According to lab measurements, N2H5Cl (cubic) has a heat of fusion of 15.23 kJ/mol.

In the laboratory, Na3AlF6 shows a heat of fusion of 114 kJ/mol.

In the laboratory, Bi2O3 (cubic) shows a heat of fusion of 16.69 kJ/mol.

In the laboratory, CaF2 shows a heat of fusion of 31.2 kJ/mol.

In the laboratory, Fe2SiO4 (metastable congruent melting, 1490 K) shows a heat of fusion of 89.3 kJ/mol.

In the laboratory, CdCl2 shows a heat of fusion of 31.8 kJ/mol.

According to lab measurements, BiI3 (R-3, trigonal, D0_5 type) has a heat of fusion of 39.12 kJ/mol.

According to lab measurements, TiCl4 has a heat of fusion of 9.966 kJ/mol.

In the laboratory, SiO2 shows a heat of fusion of 8.1 kJ/mol.

In the laboratory, FeS shows a heat of fusion of 32.36 kJ/mol.

According to lab measurements, Al6BeO10 has a heat of fusion of 402 kJ/mol.

According to lab measurements, As2O3 (P21/c, claudetite) has a heat of fusion of 18.7 kJ/mol.

In the laboratory, MgBr2 (P-3m1, hexagonal) shows a heat of fusion of 39.33 kJ/mol.

According to lab measurements, PbSeO3 has a heat of fusion of 36.28 kJ/mol.

In the laboratory, FeCl3 shows a heat of fusion of 43.1 kJ/mol.

According to lab measurements, CaCO3 (R-3c, calcite) has a heat of fusion of 36 kJ/mol.

According to lab measurements, SiCl4 has a heat of fusion of 7.7 kJ/mol.

In the laboratory, Na2TiO3 shows a heat of fusion of 70.3 kJ/mol.

According to lab measurements, Y has a heat of fusion of 11.5 kJ/mol.

In the laboratory, CaMgSi2O6 (C2/c, diopside) shows a heat of fusion of 138.1 kJ/mol.

According to lab measurements, SiO2 (β-cristobalite) has a heat of fusion of 8.78 kJ/mol.

According to lab measurements, Al2O3 (R-3c, corundum) has a heat of fusion of 111.1 kJ/mol.

In the laboratory, TlCl shows a heat of fusion of 16 kJ/mol.

In the laboratory, Ca shows a heat of fusion of 8.6 kJ/mol.